Values from experiment

ZrC0.8 (film) by measurement -> unit cell a = 4.703 Å
TmNi4In (F-43m, MgCu4Sn type) by measurement -> unit cell a = 6.993 Å
Li (Fm-3m, β, fcc, low-temperature form) by measurement -> unit cell a = 4.379 Å
Hg3Te2I2 (monoclinic) by measurement -> unit cell a = 14.276 Å, b = 9.722 Å, c = 14.382 Å
Ce2S3 (film, orthorhombic, as prepared by SILAR, unirradiated) by measurement -> unit cell a = 7.66 Å, b = 15.984 Å
ZrS2 (P-3m1) by measurement -> unit cell c = 5.817 Å
Y2(OH)4SO4 (powder) by measurement -> unit cell a = 13.854 Å, b = 3.57 Å, c = 6.232 Å
Cs3Sc2Cl9 (R-3c, Cs3Tl2Cl9 type) by measurement -> unit cell a = 12.707 Å, c = 18.117 Å